## P4O10 (298 K)
Experimental results
formation enthalpy: -2940 kJ/mol

## SnBr4 (298 K)
Experimental results
formation enthalpy: -396.2 kJ/mol

## SnI2 (298 K)
Experimental results
formation enthalpy: -143 kJ/mol

## ZnSO4 (zinkosite, 298.15 K)
Experimental results
formation enthalpy: -982.82 kJ/mol